{"formula": "W (Pm-3n, A15, 293 K)", "source": "experimental", "unit cell": "a = 5.048 Å"}
{"formula": "BaO (fcc)", "source": "experimental", "unit cell": "a = 5.5 Å"}